In the laboratory, CdS shows an electron affinity of 4.87 eV.

In the laboratory, Xe (solid) shows an electron affinity of 0.4 eV.

According to lab measurements, CuInSe2 (I-42d, chalcopyrite) has an electron affinity of 4.7 eV.

In the laboratory, ZrO2 shows an electron affinity of 2.4 eV.

According to lab measurements, Cs3Sb (approximate) has an electron affinity of 0.45 eV.

According to lab measurements, C (Fd-3m, diamond, hydrogen-terminated surface) has an electron affinity of -1.1 eV.

According to lab measurements, TiO2 (approximate, solar cell photoanode) has an electron affinity of 4.2 eV.

According to lab measurements, Ge (n-type) has an electron affinity of 4.13 eV.